Experimental results

By experiment, one obtains for Tb (hexagonal, 298 K) a resistivity of 116 μΩ cm.